Values from experiment

In the laboratory, GaAs shows a heat of fusion of 87.64 kJ/mol.
In the laboratory, PbF2 shows a heat of fusion of 14.73 kJ/mol.